When Fe0.9533Mn0.0467 (polycrystal, fcc, for Ni) is measured, the activation energy of diffusion is 270 kJ/mol.
When Fe (α, low hydrogen concentration, for D) is measured, the activation energy of diffusion is 5 kJ/mol.
Researchers measured Ge (for Sb) and found that its activation energy of diffusion is 234 kJ/mol.
Researchers measured Co (β, for Co, 1373 to 1673 K) and found that its activation energy of diffusion is 275 kJ/mol.
When Fe (Fm-3m, γ (fcc), for P, 1553 to 1623 K) is measured, the activation energy of diffusion is 293 kJ/mol.
When Si (for Sb, 1463 to 1678 K) is measured, the activation energy of diffusion is 352 kJ/mol.
When CePO4 (P21/c, monazite, 3He, synthetic, for He) is measured, the activation energy of diffusion is 206 kJ/mol.
Researchers measured V (for Fe, 1823 to 2088 K) and found that its activation energy of diffusion is 357 kJ/mol.